Laboratory data

GdCuGe | lab-measured | Néel temperature 17 K